Values from experiment

| composition | Young's modulus [GPa], experimental |
|---|---|
| AlN (whisker, along fibre axis) | 343.23 |
| Mn (I-43m, A12) | 196.13 |
| Fe (whisker, along fibre axis) | 201.04 |
| Cu (polycrystal, random orientation) | 125 |
| SiC (ceramic) | 413 |
| Ta (293 K) | 184 |
| Sn (white) | 46.88 |
| AlN (P63mc, wurtzite) | 308 |
| SiC (polycrystal, CVD material) | 466 |
| Au (annealed) | 79.43 |
| Au (polycrystal, hard drawn) | 81.2 |
| Nd (α, dhcp, 300 K) | 41.4 |
| Cu (polycrystal, plate, student laboratory measurement example) | 129 |
| Pu (polycrystal, cast) | 98 |
| Nb (along [111], 298 K) | 81 |
| Dy2O3 (ceramic, extrapolated to zero porosity, 298 K) | 168 |